Laboratory data

Task: give the experimental result for Na (calorimetric).
Answer: Debye temperature 172 K

Q: What Debye temperature has been measured for Er (calorimetric, 293 K)?
A: 160 K.

Task: give the experimental result for V2O3 (low-temperature phase range, calorimetric, 0.4 to 30 K).
Answer: Debye temperature 585 K

Task: give the experimental result for Ti0.97Rh0.03 (cubic, calorimetric).
Answer: Debye temperature 379 K

Q: What Debye temperature has been measured for Ta (from heat capacity near T = half theta, calorimetric)?
A: 230 K.

Task: give the experimental result for In (tetragonal).
Answer: Debye temperature 108 K

Task: give the experimental result for Rh (calorimetric, 10 K).
Answer: Debye temperature 450 K

Task: give the experimental result for HgPt (tetragonally distorted cubic, from recoil-free fraction, two-phase HgPt + Hg2Pt sample).
Answer: Debye temperature 206 K

Task: give the experimental result for RhCr3 (Pm-3n, β A15).
Answer: Debye temperature 460 K

Task: give the experimental result for CaF2 (Fm-3m, fluorite, elastic).
Answer: Debye temperature 514 K

Task: give the experimental result for NbC0.95 (Fm-3m, B1 (NaCl type), calorimetric).
Answer: Debye temperature 492 K

Task: give the experimental result for Ba8Pd4Si42 (type-I clathrate, diffraction).
Answer: Debye temperature 452 K

Task: give the experimental result for C (graphite, from measurements near half the Debye temperature).
Answer: Debye temperature 760 K

Task: give the experimental result for AgI (cubic).
Answer: Debye temperature 114 K

Q: What Debye temperature has been measured for Pt?
A: 240 K.

Task: give the experimental result for Si (approximate, fit to specific heat, calorimetric).
Answer: Debye temperature 658 K

Task: give the experimental result for KCl (Fm-3m, NaCl structure, near 0 K, elastic, 0 K).
Answer: Debye temperature 236 K

Q: What Debye temperature has been measured for ZnCu?
A: 299 K.

Q: What Debye temperature has been measured for W (moderate-temperature value)?
A: 310 K.

Q: What Debye temperature has been measured for Ba8Ag4.9Si41.1 (type-I clathrate, resistivity)?
A: 474 K.

Task: give the experimental result for Zn3As2 (tetragonal).
Answer: Debye temperature 290 K

Task: give the experimental result for Na.
Answer: Debye temperature 160 K

Task: give the experimental result for Mg0.4Fe1.6SiO4 (α (olivine), mean from high-temperature heat capacity, 350-700 K, calorimetric, 350 to 700 K).
Answer: Debye temperature 720 K

Task: give the experimental result for PbTe (elastic).
Answer: Debye temperature 143 K

Q: What Debye temperature has been measured for Y2.7Ce0.3Fe5O12 (Fe at tetrahedral 24d site only)?
A: 444 K.

Task: give the experimental result for K.
Answer: Debye temperature 91 K

Q: What Debye temperature has been measured for MgF2 (P42/mnm, rutile, elastic)?
A: 602 K.

Q: What Debye temperature has been measured for O2 (solid, fit at T near theta/2, calorimetric)?
A: 90 K.

Task: give the experimental result for Ca (Fm-3m, fcc, calorimetric).
Answer: Debye temperature 210 K

Task: give the experimental result for ZrZn2 (polycrystal, annealed sputtered material, possible ZrZn3 second phase, calorimetric).
Answer: Debye temperature 313 K

Q: What Debye temperature has been measured for Ag (from elastic data at absolute zero, elastic, 0 K)?
A: 235 K.

Q: What Debye temperature has been measured for Os (P63/mmc, hcp, calorimetric)?
A: 467 K.